Laboratory data

Experiments find that Y0.9Ca0.1CrO3 has a linear thermal expansion coefficient of 8.9 10⁻⁶/K.

Experiments find that Ga2Se3 (F-43m, sphalerite, 300 K) has a linear thermal expansion coefficient of 8.9 10⁻⁶/K.

Experiments find that Y2O3 (ceramic, cubic) has a linear thermal expansion coefficient of 6.6 10⁻⁶/K.

Experiment gives Si3N4 (β, 298 to 1273 K) a linear thermal expansion coefficient of 3 10⁻⁶/K.

Experiments find that SiO2 (α quartz, 298 to 773 K) has a linear thermal expansion coefficient of 19.35 10⁻⁶/K.

Experiments find that Pd (fcc, 273 to 373 K) has a linear thermal expansion coefficient of 11 10⁻⁶/K.

Experiments find that Cr2O3 (ceramic, hexagonal) has a linear thermal expansion coefficient of 7.5 10⁻⁶/K.

Experiment gives NaCN (Fm-3m, cubic, NaCl type (NaCN I), 353 K) a linear thermal expansion coefficient of 60 10⁻⁶/K.

Experiment gives Mg2Al4Si5O18 (cordierite) a linear thermal expansion coefficient of 1.4 10⁻⁶/K.

Experiments find that Nb (Im-3m, bcc, 1273 K) has a linear thermal expansion coefficient of 8.53 10⁻⁶/K.

Experiments find that (ZrO2)0.9(Sc2O3)0.1 (298 to 1273 K) has a linear thermal expansion coefficient of 12 10⁻⁶/K.

Experiment gives Ca3Al2Si3O12 (Ia-3d, garnet, natural sample, 298 to 948 K) a linear thermal expansion coefficient of 8.9 10⁻⁶/K.

Experiments find that Ca (Fm-3m, fcc) has a linear thermal expansion coefficient of 21.6 10⁻⁶/K.

Experiment gives CaSiO3 (pseudowollastonite (α)) a linear thermal expansion coefficient of 11.8 10⁻⁶/K.

Experiments find that PbTe (Fm-3m, rock salt, 77 to 300 K) has a linear thermal expansion coefficient of 19.7 10⁻⁶/K.

Experiment gives SiO2 (fibers) a linear thermal expansion coefficient of 0.55 10⁻⁶/K.

Experiment gives MgO (ceramic, mean up to the stated temperature) a linear thermal expansion coefficient of 12.8 10⁻⁶/K.

Experiments find that Cu (polycrystal, oxygen-free copper, 99.9%, 293 to 373 K) has a linear thermal expansion coefficient of 16.9 10⁻⁶/K.

Experiments find that Al2O3 (ceramic, fully dense) has a linear thermal expansion coefficient of 8 10⁻⁶/K.

Experiments find that SiO2 (amorphous, fused silica, 423 K) has a linear thermal expansion coefficient of 0.75 10⁻⁶/K.

Experiment gives Pt (273 to 373 K) a linear thermal expansion coefficient of 8.94 10⁻⁶/K.

Experiment gives In (tetragonal, in the basal plane, 293 K) a linear thermal expansion coefficient of 53 10⁻⁶/K.

Experiments find that (Y2O3)0.03(ZrO2)0.97 (ceramic, tetragonal, 298 to 1273 K) has a linear thermal expansion coefficient of 11.4 10⁻⁶/K.

Experiments find that Ca2Mg5Si8O22(OH)2 (tremolite, mean from room temperature, along b) has a linear thermal expansion coefficient of 11.7 10⁻⁶/K.